As measured, PbCrO4 (crocoite) is found to have a unit cell of a = 6.82 Å, b = 7.48 Å, c = 7.14 Å. Gd3Al2 (P42/mnm, Zr3Al2 type) was studied experimentally, and its unit cell equals a = 8.329 Å, c = 7.578 Å. As measured, Fe2(PO4)O (I41/amd, β) is found to have a unit cell of a = 5.336 Å, c = 12.457 Å. As measured, RbVF4(H2O)2 (B2/b setting, unique axis c, 298 K) is found to have a unit cell of a = 11.921 Å, b = 9.114 Å, c = 6.343 Å. Sm3O4Br (orthorhombic) was studied experimentally, and its unit cell equals a = 12.049 Å, b = 11.928 Å, c = 4.141 Å. La1.9Ba1.1CuO4.98 (P4/mbm, powder, tetragonal La2BaCuO5 type) was studied experimentally, and its unit cell equals a = 6.847 Å, c = 5.876 Å. As measured, Sn3Pb6Sb3FeS16 (potosiite, pseudo-tetragonal subcell, triclinic) is found to have a unit cell of b = 5.84 Å. As measured, CeIrGe3 (I4mm, BaNiSn3 type) is found to have a unit cell of a = 4.409 Å. As measured, K2SrCo(NO2)6 (J2_1 or related cubic structure) is found to have a unit cell of a = 10.25 Å. Ca(Er0.5Nb0.5)O3 (perovskite, monoclinic) was studied experimentally, and its unit cell equals a = 4.02 Å, b = 4.01 Å, c = 4.02 Å. NaNbO3 (phase IV, pseudocubic monoclinic subcell; full cell is 4 times this, 298 K) was studied experimentally, and its unit cell equals b = 3.88 Å. As measured, CaTiSiO5 (sphene (titanite)) is found to have a unit cell of a = 6.56 Å, b = 8.72 Å, c = 7.44 Å.